Values from experiment

- Na3Li5Mn5O9 (R-3m, for Mn-O): bond length (lab-measured) 2.04 Å